Measured properties

compound, source, extinction coefficient
"SiO2 (amorphous, at 3e+07 nm, fused quartz)", experimental, 0.00017
"Cu (at 600 nm, bulk)", experimental, 3.2867
"Ge2Sb2.5Te5 (amorphous, film, at 650 nm)", experimental, 1.89
"Cu (film, at 7000 nm, thick annealed film)", experimental, 40.7
Ag (at 191.6 nm), experimental, 1.232
"VO2 (film, at 633 nm, metallic state, at transition, 341 K)", experimental, 0.41
Au (at 508 nm), experimental, 2.075
"Ni (at 10300 nm, 298 K)", experimental, 38.3
"Ge (at 562 nm, bulk sample)", experimental, 1.83
Cr (at 502 nm), experimental, 4.55
"Si (amorphous, film, at 900 nm, rf-sputtered)", experimental, 0.003
Al (at 103.3 nm), experimental, 0.7907
"Cu (film, at 23.84 nm)", experimental, 0.126
"CdS (at 488 nm, in the basal plane)", experimental, 0.38
"Pt (at 690 nm, 298 K)", experimental, 4.43
"Ge (at 190 nm, bulk sample)", experimental, 2
"HfO2 (P21/c, film, at 630 nm, monoclinic, sputtered 180 min, 780 nm thick, includes grain scattering)", experimental, 0.01
"Ag (at 30.99 nm, 298 K)", experimental, 0.368
"Ge2Sb2Te5 (film, at 780 nm, crystalline phase, 298 K)", experimental, 3.6
"CoSi2 (Fm-3m, at 400 nm, fluorite)", experimental, 2.28
"Cs (film, at 404.6 nm)", experimental, 0.32
"In0.53Ga0.47As (film, at 546.1 nm)", experimental, 0.718
Mn (at 520.9 nm), experimental, 3.23
"TiO2 (film, at 650 nm)", experimental, 0.01